Measured properties

W (273 K) by measurement -> Seebeck coefficient 0.8 μV/K
Bi0.95Sb0.05 (n-type, doped with 0.002 at% Te, zero magnetic field, 80 K) by measurement -> Seebeck coefficient -60 μV/K
Nd0.1Co4Sb12 (9e+19 carriers per cm³, skutterudite, nominal composition, measured void occupancy 3.2%) by measurement -> Seebeck coefficient -204 μV/K
TaGeSi by measurement -> Seebeck coefficient 14 μV/K
V2O3 (corundum, metallic phase, approximate value, 300 K) by measurement -> Seebeck coefficient 12 μV/K
Sm (older Pb reference scale, 300 K) by measurement -> Seebeck coefficient 1.2 μV/K
Ag (293 K) by measurement -> Seebeck coefficient 1.7 μV/K
GdB6 (polycrystal, hot-pressed, values corrected to or at zero porosity, 298 K) by measurement -> Seebeck coefficient 0.1 μV/K
Na (100 K) by measurement -> Seebeck coefficient -2.6 μV/K
Pt (673 K) by measurement -> Seebeck coefficient -13.1 μV/K
Mn (300 K) by measurement -> Seebeck coefficient -9.8 μV/K
Bi2S2.91Cl0.09 (Pnma, polycrystal, 2.2e+19 carriers per cm³, orthorhombic Bi2S3 type, n-type, Cl-doped, textured, perpendicular to pressing direction, 298 K) by measurement -> Seebeck coefficient -114 μV/K
Bi2(Te0.70Se0.30)3 (film, 9e+18 carriers per cm³, n-type, 298 K) by measurement -> Seebeck coefficient -276 μV/K
Sb2Te3 (R-3m, film, 1.1e+19 carriers per cm³, p-type, (00l) oriented, on glass, 298 K) by measurement -> Seebeck coefficient 159.86 μV/K
Zn (along c, 373 K) by measurement -> Seebeck coefficient 1 μV/K
PbTe (polycrystal, 6.1e+18 carriers per cm³, p-type, Ag-doped, spark plasma sintered, 100 nm to 1 um grains, 95% dense, 298 K) by measurement -> Seebeck coefficient 211 μV/K
Bi (bulk) by measurement -> Seebeck coefficient -65 μV/K
Pt (older Pb reference scale, 1600 K) by measurement -> Seebeck coefficient -26.06 μV/K
Ni (500 K) by measurement -> Seebeck coefficient -25.8 μV/K
Ag (73 K) by measurement -> Seebeck coefficient 0.82 μV/K
Pt (573.1 K) by measurement -> Seebeck coefficient -11.28 μV/K
Zn (P63/mmc, hcp, in the basal plane) by measurement -> Seebeck coefficient 2.1 μV/K
CeS by measurement -> Seebeck coefficient -8.58 μV/K
HfC by measurement -> Seebeck coefficient -11.1 μV/K